compound, source, static permittivity
"Pb(Mg0.3333Nb0.6667)0.70Ti0.30O3 (perpendicular to [001] poling axis, constant stress, multidomain, in the basal plane, 298 K)", experimental, 3600
"BaTi4O9 (ceramic, at microwave frequency, citrate sol-gel powder)", experimental, 36
"(NH4)H2PO4 (tetragonal (-42m), low frequency, along c)", experimental, 16
"HfO2 (film, 11 nm thin ALD film, reduced by thickness)", experimental, 11
"BeO (ceramic, 300 K)", experimental, 6
"SiO2 (amorphous, vitreous silica, at 1 MHz, low hydroxyl, higher alkali, 298 K)", experimental, 3.93
"Al2O3 (amorphous, film)", experimental, 9
"Ca2GaTaO6 (complex perovskite, at microwave frequency)", experimental, 25
"LiTaO3 (clamped, along c)", experimental, 42
"ZrO2 (film, at 1 MHz, as-deposited by sputtering, mixed orthorhombic and monoclinic, on Si)", experimental, 11.6
"Ca0.7Ba0.3(Y0.5Nb0.5)O3 (ceramic, orthorhombic, microwave frequency)", experimental, 27
KMg3AlSi3O10F2 (synthetic mica), experimental, 6